Experimental results

As measured, S (monoclinic, 298 K) is found to have a standard entropy of 32.55 J/(mol K).